Laboratory data

- PbBi2Te2S2 (at 640 nm, aleksite): reflectance (measured) 54.2 %
- Rh (film, at 220 nm, freshly evaporated opaque film): reflectance (measured) 57.8 %